Values from experiment

Experiment gives Fe (α, for C) an activation energy of diffusion of 84 kJ/mol.